Experimental results

Fe78Si9B13 (amorphous) by measurement -> saturation magnetisation 1.58 T
Co (293 K) by measurement -> saturation magnetisation 1.789 T
GdPd (Cmcm, polycrystal, CrB type, 3.95 K) by measurement -> saturation magnetisation 2.02 T
Fe0.20Ni0.80 (cubic, 298 K) by measurement -> saturation magnetisation 1.04 T
Fe0.737Al0.263 (polycrystal, saturation induction Bs, slowly cooled from 750 C, 298 K) by measurement -> saturation magnetisation 1.185 T
Fe0.662Co0.338 (35 wt% Co, maximum of Fe-Co alloys) by measurement -> saturation magnetisation 2.45 T
La2Fe14B (298 K) by measurement -> saturation magnetisation 1.39 T
CrCl3 (R-3, BiI3 type) by measurement -> saturation magnetisation 0.39 T
BaCo0.75Zn0.75Fe16.5O27 (W-type hexagonal ferrite, 293 K) by measurement -> saturation magnetisation 0.452 T
Ni0.78Fe0.22 (Fm-3m, powder, fcc, 293 K) by measurement -> saturation magnetisation 1.05 T
BaZnFe17O27 (P63/mmc, polycrystal, W, crystal-oriented sample, 293 K) by measurement -> saturation magnetisation 0.478 T
Y1.5Eu1.5Al0.7Fe4.3O12 (Ia-3d, film, garnet, LPE epitaxial film on {111} Gd3Ga5O12) by measurement -> saturation magnetisation 0.0475 T
BaFe12O19 (P63/mmc, magnetoplumbite, bulk value) by measurement -> saturation magnetisation 0.432 T
Er2Tb1Al1.1Fe3.9O12 (garnet, 298 K) by measurement -> saturation magnetisation 0.0136 T
LuFeO3 (orthorhombic distorted perovskite, weak ferromagnetism of canted antiferromagnet, along c) by measurement -> saturation magnetisation 0.0119 T
Gd (extrapolated to 0 K, 0 K) by measurement -> saturation magnetisation 2.659 T
MnBi (hexagonal) by measurement -> saturation magnetisation 0.8 T
Y3Fe5O12 (298 K) by measurement -> saturation magnetisation 0.163 T
Y3Al0.5Fe4.5O12 (garnet) by measurement -> saturation magnetisation 0.1005 T
Sm2Fe17N3 (slightly nitrogen-deficient, N3-delta, 298 K) by measurement -> saturation magnetisation 1.54 T
Y2Co17 (P63/mmc, Th2Ni17 type, 298 K) by measurement -> saturation magnetisation 1.3 T
GdCo5 by measurement -> saturation magnetisation 0.434 T
NiFe2O4 (Fd-3m, ceramic, spinel, slowly cooled (annealed), extrapolated to 0 K, 0 K) by measurement -> saturation magnetisation 0.3378 T
Li0.2Zn0.6Fe2.2O4 (ceramic, spinel, over-all value of sintered sample, density 4.72 g/cm3) by measurement -> saturation magnetisation 0.284 T